Reported measurements

formula, source, pressure derivative of the bulk modulus
"NaCl (isothermal, linear fit 0-10 kbar, 800 K)", measured, 5.728
"CaMgSi2O6 (clinopyroxene, adiabatic, uncertainty 1.8)", measured, 4.5
"CaO (Fm-3m, rock salt, isothermal modulus, 298 K)", measured, 5.82
KBr, measured, 5.47
GeTe, measured, 3.7
"NiF2 (P42/mnm, rutile, adiabatic modulus, Hill average from single-crystal elastic constants, 300 K)", measured, 5.01
"NaCl (isothermal, corrected from adiabatic, 298 K)", measured, 5.35
NaCl (800 K), measured, 6.13
Ta, measured, 3.7
KF (6-coordinate), measured, 5.4
Zr (isothermal), measured, 2.05
"NaBr (Fm-3m, rock salt, isothermal modulus, 295 K)", measured, 5.3